By experiment, one obtains for Mo (600 K) a thermal conductivity of 126 W/(m K).
By experiment, one obtains for SiO2 (quartz) a thermal conductivity of 9 W/(m K).
By experiment, one obtains for Cu (residual resistivity ratio 300, 240 K) a thermal conductivity of 408.8 W/(m K).
By experiment, one obtains for Ag (373 K) a thermal conductivity of 415 W/(m K).
By experiment, one obtains for Ti0.5Hf0.5NiSn (F-43m, half-Heusler, 298 K) a thermal conductivity of 3.6 W/(m K).
Measurements on Cr (solid at melting point, 2180 K) yield a thermal conductivity of 45 W/(m K).
By experiment, one obtains for LiNbO3 (in the basal plane, 300 K) a thermal conductivity of 4.5 W/(m K).
By experiment, one obtains for Al2O3 (ceramic, as-made substrate) a thermal conductivity of 18 W/(m K).
By experiment, one obtains for Al2O3 (ceramic, 99.5% alumina, nominal, 573 K) a thermal conductivity of 18.42 W/(m K).
Measurements on Si3N4 (ceramic, sintered at 1900 C for 60 h, slowly cooled) yield a thermal conductivity of 177 W/(m K).
By experiment, one obtains for MgAl2O4 (ceramic, spinel, approximate typical value) a thermal conductivity of 12 W/(m K).
By experiment, one obtains for AlN (ceramic, commercial sintered ceramic) a thermal conductivity of 160 W/(m K).
Measurements on Fe (298 K) yield a thermal conductivity of 71.13 W/(m K).
Measurements on U (α) yield a thermal conductivity of 30 W/(m K).
Measurements on Al2O3 (ceramic, 373 K) yield a thermal conductivity of 25 W/(m K).
By experiment, one obtains for Al2O3 (ceramic, 99.9% alumina, translucent, 3.99 g/cm3, 673 K) a thermal conductivity of 13.4 W/(m K).
By experiment, one obtains for Co0.8Ni0.2Sb3 (polycrystal, skutterudite, approximate, ball milled and hot pressed, fully dense, 300 K) a thermal conductivity of 4.1 W/(m K).
By experiment, one obtains for Ce (γ (fcc), 298 K) a thermal conductivity of 11.3 W/(m K).
By experiment, one obtains for TiO2 (polycrystal, sample density 4.157 g/cm3, 400 K) a thermal conductivity of 7.01 W/(m K).
Measurements on Mg0.78Fe0.22SiO3 (bronzite (orthopyroxene)) yield a thermal conductivity of 4.16 W/(m K).
Measurements on SiO2 (amorphous, quartz glass) yield a thermal conductivity of 1.3 W/(m K).
Measurements on KAl3Si3O10(OH)2 (muscovite, perpendicular to the layers, along c) yield a thermal conductivity of 0.84 W/(m K).
By experiment, one obtains for ZnS (298 K) a thermal conductivity of 25 W/(m K).
By experiment, one obtains for Mo (2893 K) a thermal conductivity of 73.3 W/(m K).
By experiment, one obtains for MgO (Fm-3m, rocksalt) a thermal conductivity of 41 W/(m K).
By experiment, one obtains for Bi (373 K) a thermal conductivity of 6.74 W/(m K).
Measurements on Si3N4 (ceramic, grain-oriented tape-cast, perpendicular to casting direction) yield a thermal conductivity of 50 W/(m K).
Measurements on TaC (500 K) yield a thermal conductivity of 40 W/(m K).
Measurements on ZrO2 (ceramic, rough guide value, 373 K) yield a thermal conductivity of 2 W/(m K).
By experiment, one obtains for Cu3SbS4 (famatinite, 300 K) a thermal conductivity of 2.7 W/(m K).
By experiment, one obtains for Ta (99.9% purity, 373 K) a thermal conductivity of 53.7 W/(m K).
Measurements on Ta (commercially pure, 298 K) yield a thermal conductivity of 54.4 W/(m K).